Values from experiment

Experiments find that Hg0.8Cd0.2Te (fast component, low Hg pressure, vacancy mechanism, at fixed Hg pressure, for Hg, 673 to 763 K) has an activation energy of diffusion of 2.4 eV.

Experiment gives Fe2O3 (for O, 1173 to 1523 K) an activation energy of diffusion of 3.4 eV.

Experiment gives Ge (for Pb, 873 to 1123 K) an activation energy of diffusion of 3.6 eV.

Experiments find that Cd (hcp, for Cd, in the basal plane) has an activation energy of diffusion of 0.85 eV.

Experiments find that Nb (bcc, dilute limit, highest of three temperature ranges, for H) has an activation energy of diffusion of 0.14 eV.

Experiments find that TaSi2 (film, lattice diffusion, for P) has an activation energy of diffusion of 0.75 eV.

Experiments find that Sb (for Sb, in the basal plane) has an activation energy of diffusion of 1.6 eV.

Experiment gives NaCl (vacancy-pair contribution only, for Na) an activation energy of diffusion of 2.4 eV.

Experiments find that Ge (5e+19 carriers per cm³, p-type, for Ge, 1023 to 1143 K) has an activation energy of diffusion of 3.8 eV.

Experiments find that Si (amorphous, purely thermal diffusion, no ion irradiation, for Au) has an activation energy of diffusion of 1.4 eV.

Experiment gives Ag (dilute impurity diffusion, for Zn) an activation energy of diffusion of 1.8 eV.

Experiment gives PbS (for Pb, 773 to 1073 K) an activation energy of diffusion of 1.5 eV.